Experimental results

formula, source, thermal conductivity [W/(cm K)]
"UN (polycrystal, dense, stoichiometric, arc-melted, 573.2 K)", measured, 0.191
"Cr (at least 99.9% pure, 10 K)", measured, 3.85
"GaAs (F-43m, zincblende, lattice part, 300 K)", measured, 0.45
"SiO2 (amorphous, bulk, 378 K)", measured, 0.0152
Pt (298.2 K), measured, 0.716
"BN (pyrolytic BN, along a)", measured, 0.5
Eu (273 K), measured, 0.14
"C (Fd-3m, diamond, type IIa, highest quality, 298 K)", measured, 25
Be (293 K), measured, 1.7
"TiO2 (P42/mnm, rutile, approximate value)", measured, 0.08
"Pb (chemical lead, typical value, 298 K)", measured, 0.35
ZnTe (155 K), measured, 0.44
"Ir (Fm-3m, fcc, 273 to 373 K)", measured, 1.48
"SiO2 (quartz, recommended values, high purity, in the basal plane, 300 K)", measured, 0.0621
Ta (300 K), measured, 0.55
"Si (n-type, float-zone, high purity, along [111], 600 K)", measured, 0.64